Measured properties

According to lab measurements, Gd (hcp) has a Curie-Weiss temperature of 302 K.

In the laboratory, (La0.5Gd0.5)1.85Sr0.15CuO4 (T*) shows a Curie-Weiss temperature of -9.1 K.

According to lab measurements, MnSe has a Curie-Weiss temperature of -360 K.

According to lab measurements, Co0.999Ni0.001Sb3 (polycrystal, undoped CoSb3 susceptibility subtracted) has a Curie-Weiss temperature of -15.58 K.

In the laboratory, TmAs (Fm-3m, NaCl type) shows a Curie-Weiss temperature of 0 K.

According to lab measurements, CeAl3 has a Curie-Weiss temperature of -23 K.

According to lab measurements, NbV2O5F (P42/mnm, rutile) has a Curie-Weiss temperature of -17 K.

According to lab measurements, Mn2W(CN)8(H2O)8 (Curie-Weiss fit, paramagnetic state) has a Curie-Weiss temperature of -5.143 K.

In the laboratory, Er (hexagonal, in the basal plane) shows a Curie-Weiss temperature of 32.5 K.

In the laboratory, CuCr2Se4 (Fd-3m, spinel) shows a Curie-Weiss temperature of 465 K.

In the laboratory, Au0.88Fe0.12 (quenched spin-glass alloy, Curie-Weiss fit just above T0) shows a Curie-Weiss temperature of 38 K.

In the laboratory, Fe0.9023Co0.0977Cl2 (along c) shows a Curie-Weiss temperature of 21.85 K.

In the laboratory, GdMn2 (Fd-3m, C15) shows a Curie-Weiss temperature of 45 K.

In the laboratory, CeAg2Sn2 (Curie-Weiss fit 5-250 K, sample contains minor impurity phases) shows a Curie-Weiss temperature of -0.6 K.

According to lab measurements, FeAl2O4 (spinel) has a Curie-Weiss temperature of -130 K.

According to lab measurements, Ca3Co2O6 (R-3c, polycrystal, rhombohedral) has a Curie-Weiss temperature of 31 K.

According to lab measurements, HoFe6Ge6 has a Curie-Weiss temperature of 45 K.

In the laboratory, MnTe shows a Curie-Weiss temperature of -690 K.

In the laboratory, MnAlF5 shows a Curie-Weiss temperature of -6 K.

According to lab measurements, NiCl2 (Curie-Weiss fit above about 140 K) has a Curie-Weiss temperature of 68.2 K.

In the laboratory, EuO (lowest excess Eu of the sample series, fit above 200 K) shows a Curie-Weiss temperature of 76 K.

According to lab measurements, LuFe5Al7 (I4/mmm, ThMn12 type) has a Curie-Weiss temperature of 224 K.

According to lab measurements, V2O3 (fit above 500 K, with constant term, in the basal plane) has a Curie-Weiss temperature of -743 K.

According to lab measurements, FeF3 (P6/mmm, hexagonal tungsten bronze, approximate) has a Curie-Weiss temperature of -600 K.